Measured properties

According to lab measurements, RbF (cF8) has a unit cell of a = 5.64 Å.
According to lab measurements, Ag3CuS2 (I41/amd, jalpaite) has a unit cell of a = 8.633 Å, c = 11.743 Å.